Measured properties

## UO3 (4f7/2, for U)
Experimental results
core-level binding energy: 381.3 eV